Experiment gives SiO2 (quartz, for Na, in the basal plane) an activation energy of diffusion of 1.2 eV.